Experimental results

Q: What thermal conductivity has been measured for Al (99.2% purity, 293 K)?
A: 210 W/(m K).

Q: What thermal conductivity has been measured for Mo (80 K)?
A: 207.9 W/(m K).

Q: What thermal conductivity has been measured for AlN (ceramic, >99.6% pure, 298 K)?
A: 140 W/(m K).

Task: give the experimental result for Pb (300 K).
Answer: thermal conductivity 35 W/(m K)

Task: give the experimental result for Al (298 K).
Answer: thermal conductivity 217.7 W/(m K)

Q: What thermal conductivity has been measured for SiC (ceramic, 98% SiC with free Si, 2-5% porosity, 373 K)?
A: 55.6 W/(m K).

Q: What thermal conductivity has been measured for SiC (ceramic, commercial sintered ceramic)?
A: 126 W/(m K).

Task: give the experimental result for SiC.
Answer: thermal conductivity 300 W/(m K)